According to lab measurements, Al2O3 (film, solution-processed film) has a static permittivity of 9.
According to lab measurements, Yb2O3 (film, cubic, thin film) has a static permittivity of 14.
According to lab measurements, LiNbO3 (point group 3m, constant stress, along c) has a static permittivity of 30.
According to lab measurements, Se (amorphous, at 1 kHz) has a static permittivity of 6.7.
In the laboratory, ZnO (at 24 GHz) shows a static permittivity of 8.5.
According to lab measurements, Bi0.7Ba0.3Fe0.7Ti0.3O3 (ceramic, pseudocubic perovskite, 298 K) has a static permittivity of 150.
According to lab measurements, MnWO4 (epsilon33 component, at 5-500 kHz, 298 K) has a static permittivity of 16.
According to lab measurements, Ag3AsS3 (along c) has a static permittivity of 21.
According to lab measurements, Ca0.65La0.2499Nd0.1001Ti0.65Al0.35O3 (ceramic, microwave frequency, sintered at 1400 C) has a static permittivity of 43.
In the laboratory, Ca10(PO4)6(OH)2 (ceramic, spark plasma sintered, 99.4% dense) shows a static permittivity of 8.9.
In the laboratory, Ba3ZnTa2O9 (ceramic, with 0.1 mol% CaTiO3 added, sintered at 1550 C, microwave frequency, approximate) shows a static permittivity of 28.
In the laboratory, BaMg0.33Ta0.53Ti0.067W0.067O3 (ceramic, at 5.7 GHz) shows a static permittivity of 24.
In the laboratory, Al2O3 (ceramic, 99.9% alumina, at 10 GHz) shows a static permittivity of 9.9.
According to lab measurements, NaNO2 (orthorhombic, eps33, constant stress, along Z) has a static permittivity of 5.
In the laboratory, NaF shows a static permittivity of 5.
According to lab measurements, Al2O3 (R-3c, corundum, synthetic sapphire, along c, 298 K) has a static permittivity of 11.
In the laboratory, Ba4(Nd0.96Bi0.04)9.333Ti18O54 (ceramic, at 4 GHz) shows a static permittivity of 90.
According to lab measurements, SiO2 (amorphous, at 8.5 GHz) has a static permittivity of 3.8.
In the laboratory, BaTiO3 (perpendicular to ferroelectric axis, approximate, in the basal plane, 298 K) shows a static permittivity of 5000.
According to lab measurements, KF (Fm-3m, NaCl structure, 75 K) has a static permittivity of 5.2.
In the laboratory, SnO2 (cassiterite, natural mineral grains) shows a static permittivity of 14.
In the laboratory, LiNbO3 (R3c, constant stress, along c) shows a static permittivity of 29.
According to lab measurements, Al2O3 (ceramic, at 912 MHz, sintered, density 3.91 g/cm3, 1703 K) has a static permittivity of 11.
In the laboratory, Si3N4 (amorphous, film, thin-film dielectric in electroluminescent devices) shows a static permittivity of 8.5.